compound & method & electron–phonon coupling constant \\
\hline
Nb0.062Mo0.251Re0.202Ru0.374Rh0.110 (P63/mmc, hcp) & experiment & 0.64 \\
Be (amorphous) & experiment & 0.5 \\
In & experiment & 0.8 \\
Os & experiment & 0.44 \\